Reported measurements

## Sn (polycrystal, 100 g load)
Measured results
Knoop hardness: 7.1 kgf/mm²

## CrN (film, 4 um arc coating on hardmetal, 50 gf load, 298 K)
Measured results
Knoop hardness: 2600 kgf/mm²

## Ti ((10-10) face, α, 100 g load, long axis of indenter parallel to c, crystal C)
Measured results
Knoop hardness: 30 kgf/mm²

## WC (500 g load)
Measured results
Knoop hardness: 2190 kgf/mm²

## B4C (100 g load)
Measured results
Knoop hardness: 2300 kgf/mm²

## AlP (300 K)
Measured results
Knoop hardness: 500 kgf/mm²

## Si (diamond, 300 K)
Measured results
Knoop hardness: 1150 kgf/mm²

## Y2O3 (cubic, 293 K)
Measured results
Knoop hardness: 770 kgf/mm²

## SiC
Measured results
Knoop hardness: 2100 kgf/mm²

## MgAl2O4 (spinel)
Measured results
Knoop hardness: 1600 kgf/mm²

## Si ((100) face, 100 g load, average over indenter directions)
Measured results
Knoop hardness: 964 kgf/mm²

## WC (298 K)
Measured results
Knoop hardness: 2190 kgf/mm²

## C (Fd-3m, diamond, 300 K)
Measured results
Knoop hardness: 10000 kgf/mm²

## BeO (ceramic, 100 g load)
Measured results
Knoop hardness: 1200 kgf/mm²

## AlSb (F-43m, zincblende)
Measured results
Knoop hardness: 408 kgf/mm²

## As38Se62 (amorphous)
Measured results
Knoop hardness: 114 kgf/mm²

## SiC (100 g load)
Measured results
Knoop hardness: 3200 kgf/mm²

## C (diamond, natural)
Measured results
Knoop hardness: 7000 kgf/mm²

## InAs (F-43m, zincblende, 25 g load)
Measured results
Knoop hardness: 374 kgf/mm²